Experimental results

When Ti0.01Mg0.73Fe0.33Al1.93O4 (Fd-3m, spinel, 84.1 K) is measured, the thermal conductivity is 0.036 W/(cm K).
Researchers measured KCl (8 K) and found that its thermal conductivity is 5 W/(cm K).
Researchers measured TiC (293 K) and found that its thermal conductivity is 0.29 W/(cm K).
Researchers measured InP (substrate, typical value) and found that its thermal conductivity is 0.68 W/(cm K).
Researchers measured Bi2(SnO3)3 (specimen density 7.60 g/cm3, 319.1 K) and found that its thermal conductivity is 0.028 W/(cm K).
When LaS (Fm-3m, ceramic, NaCl type, pressed and sintered, 199 K) is measured, the thermal conductivity is 0.25 W/(cm K).
When Al (purity at least 99.9%, 70 K) is measured, the thermal conductivity is 5 W/(cm K).
Researchers measured Ca0.099Ba0.901TiO3 (specimen density 5.6 g/cm3, 347.7 K) and found that its thermal conductivity is 0.034 W/(cm K).